MgF2 (polycrystal, hot-pressed, 329 K) was studied experimentally, and its thermal conductivity equals 14.65 W/(m K).
AlN (ceramic, 373 K) was studied experimentally, and its thermal conductivity equals 140 W/(m K).
As measured, Cu (113 K) is found to have a thermal conductivity of 451.5 W/(m K).
As measured, Ag (pure, 293 K) is found to have a thermal conductivity of 456 W/(m K).
As measured, CaO (ceramic, 5-10% porosity, 1273 K) is found to have a thermal conductivity of 7.11 W/(m K).
As measured, Nb0.705Sn0.295 (vapour-deposited strip, superconducting state, 4 K) is found to have a thermal conductivity of 0.07 W/(m K).
As measured, Gd3Ga5O12 (garnet, Nd-doped) is found to have a thermal conductivity of 7 W/(m K).
As measured, Ce2S3 (293 K) is found to have a thermal conductivity of 3.49 W/(m K).
Ta0.74V0.1Ti0.16FeSb (half-Heusler, total, p-type, approximate, 975 K) was studied experimentally, and its thermal conductivity equals 2.9 W/(m K).
Li2SO4(H2O) (approximate) was studied experimentally, and its thermal conductivity equals 4 W/(m K).
Pt (298 K) was studied experimentally, and its thermal conductivity equals 70.83 W/(m K).
As measured, Y3Fe5O12 (along [100], 300 K) is found to have a thermal conductivity of 7.4 W/(m K).
As measured, Sn (body-centred tetragonal) is found to have a thermal conductivity of 67 W/(m K).
As measured, BaF2 (cubic, 286 K) is found to have a thermal conductivity of 11.7 W/(m K).
As measured, HfN (film, CVD coating on cemented carbide) is found to have a thermal conductivity of 12.6 W/(m K).
Al2O3 (ceramic, >99% pure, unirradiated, 1073 K) was studied experimentally, and its thermal conductivity equals 10 W/(m K).
C (film, diamond, nanocrystalline) was studied experimentally, and its thermal conductivity equals 1200 W/(m K).
As measured, YAlO3 (Pnma, orthorhombic perovskite, Nd-doped laser crystal, 298 K) is found to have a thermal conductivity of 11 W/(m K).
Cr23C6 (ceramic, pressed and sintered, 293 K) was studied experimentally, and its thermal conductivity equals 18 W/(m K).
As measured, BeO (P63mc, wurtzite) is found to have a thermal conductivity of 218 W/(m K).
Pt (40 K) was studied experimentally, and its thermal conductivity equals 137 W/(m K).
As measured, Al2O3 (ruby, Cr-doped (ruby)) is found to have a thermal conductivity of 32 W/(m K).
Nb3Al was studied experimentally, and its thermal conductivity equals 12.6 W/(m K).
Nd2S3 (β, approximate, 100 K) was studied experimentally, and its thermal conductivity equals 1.13 W/(m K).